Experimental results

[measured] TiB2 (298 K): formation enthalpy = -77 kcal/mol
[measured] Mg2OCl2(H2O)6: formation enthalpy = -742 kcal/mol
[measured] B2O3 (298 K): formation enthalpy = -306 kcal/mol
[measured] Gd2O3 (Sc2O3 type, 298 K): formation enthalpy = -434 kcal/mol
[measured] FeS (Fe-rich pyrrhotite): formation enthalpy = -24 kcal/mol
[measured] NaUO3 (298 K): formation enthalpy = -360 kcal/mol
[measured] TiC (298 K): formation enthalpy = -44 kcal/mol
[measured] Cr(OH)3: formation enthalpy = -249 kcal/mol
[measured] NiFe2O4 (trevorite): formation enthalpy = -258 kcal/mol
[measured] NaCNS: formation enthalpy = -40 kcal/mol
[measured] PbO2 (298 K): formation enthalpy = -62 kcal/mol
[measured] Ni3Sn2 (NiAs type, 298 K): formation enthalpy = -46 kcal/mol
[measured] MnBr2 (298 K): formation enthalpy = -96 kcal/mol
[measured] ScCl3 (R-3, BiI3 type, 298 K): formation enthalpy = -215 kcal/mol
[measured] WO2.72 (298 K): formation enthalpy = -182 kcal/mol
[measured] Zn3As2 (298 K): formation enthalpy = -32 kcal/mol
[measured] PrO1.80 (bcc, 298 K): formation enthalpy = -228 kcal/mol
[measured] AgCl (291 K): formation enthalpy = -30 kcal/mol
[measured] CaAl2O4 (amorphous): formation enthalpy = -550 kcal/mol
[measured] MgMoO4 (298 K): formation enthalpy = -341 kcal/mol
[measured] Al2SiO5 (sillimanite, 298 K): formation enthalpy = -624 kcal/mol
[measured] Al2O3 (γ, 298 K): formation enthalpy = -395 kcal/mol
[measured] CuO (298 K): formation enthalpy = -38 kcal/mol
[measured] NiS: formation enthalpy = -20 kcal/mol
[measured] Pt5Se4 (298 K): formation enthalpy = -63 kcal/mol
[measured] In2Te3 (298 K): formation enthalpy = -47 kcal/mol
[measured] PBr5 (298 K): formation enthalpy = -66 kcal/mol
[measured] AgNO3 (rhombic): formation enthalpy = -30 kcal/mol
[measured] CuCl2 (298 K): formation enthalpy = -52 kcal/mol
[measured] RbO2 (298 K): formation enthalpy = -67 kcal/mol
[measured] BeF2 (amorphous): formation enthalpy = -244 kcal/mol
[measured] EuO (corrected for assumed Eu2O3 content of EuO1.02 sample, 298 K): formation enthalpy = -145 kcal/mol